[lab-measured] MnFe2O4 (spinel, 0 K): saturation magnetisation = 0.75 T
[lab-measured] MnSb (pyrrhotite type, 298 K): saturation magnetisation = 0.89 T
[lab-measured] Co0.487Fe0.513 (50% Co by weight): saturation magnetisation = 2.4 T
[lab-measured] MnAl (tetragonal): saturation magnetisation = 0.65 T
[lab-measured] CrI3: saturation magnetisation = 0.27 T
[lab-measured] Co82Mo10Zr8 (amorphous): saturation magnetisation = 0.85 T
[lab-measured] Fe (along [100], 298 K): saturation magnetisation = 2.1 T
[lab-measured] CoFe2O4 (Fd-3m, spinel, 300 K): saturation magnetisation = 0.53 T
[lab-measured] NiFe2O4 (Fd-3m, inverse spinel, 0 K): saturation magnetisation = 0.35 T
[lab-measured] Fe (vacuum melted and hydrogen annealed, saturation induction Bs): saturation magnetisation = 2.2 T
[lab-measured] BaFe12O19 (approximate, 293 K): saturation magnetisation = 0.48 T
[lab-measured] Fe (Im-3m, bcc): saturation magnetisation = 2.2 T
[lab-measured] Fe (low-temperature limit): saturation magnetisation = 2.2 T
[lab-measured] BaFe12O19 (hexagonal): saturation magnetisation = 0.48 T
[lab-measured] Y2.7Sm0.3Fe3.8Ga1.2O12 (film, garnet): saturation magnetisation = 0.013 T
[lab-measured] Mg1.003Fe2.006O4 (ceramic, 11% porosity, 77 K): saturation magnetisation = 0.15 T
[lab-measured] Fe (0 K): saturation magnetisation = 2.2 T
[lab-measured] PbFe12O19 (hexagonal ferrite, approximate): saturation magnetisation = 0.4 T
[lab-measured] MnAs (P63/mmc, NiAs type): saturation magnetisation = 0.79 T
[lab-measured] (MnO)20(MgO)37(Fe2O3)43 (nominal oxide composition, 300 K): saturation magnetisation = 0.11 T
[lab-measured] Co91Nb6Zr3 (amorphous, film, approximate): saturation magnetisation = 1.3 T
[lab-measured] HfO2 (film, approximate (almost 30), undoped 220 nm laser-deposited film, attributed to oxygen vacancies or defects, 300 K): saturation magnetisation = 0.038 T
[lab-measured] Nd2YAlFe4O12 (garnet, rises 0.52% per tesla, 77 K): saturation magnetisation = 0.13 T
[lab-measured] Sr2FeMoO6 (P4/mmm, double perovskite, low-temperature value, reduced by Fe/Mo antisite defects, 0 K): saturation magnetisation = 0.35 T
[lab-measured] Co69Fe4Ni1Mo2B12Si12 (amorphous, metallic glass, saturation induction): saturation magnetisation = 0.7 T
[lab-measured] Gd0.38Y0.62N (film, 4.2 K): saturation magnetisation = 0.8 T
[lab-measured] Y3Fe5O12 (Ia-3d, garnet, 0 K): saturation magnetisation = 0.24 T
[lab-measured] Ni (Fm-3m, film, fcc, sputtered, typical value): saturation magnetisation = 0.5 T
[lab-measured] Fe (saturation induction, 0.05% impurities): saturation magnetisation = 2.2 T
[lab-measured] Ni0.78Fe0.22 (nominal 78%Ni-22%Fe, 300 K): saturation magnetisation = 1.1 T
[lab-measured] Ni72Fe18Rh10 (film, 100 Å thick): saturation magnetisation = 0.91 T
[lab-measured] YCo5 (P6/mmm, CaCu5 type, 298 K): saturation magnetisation = 1.1 T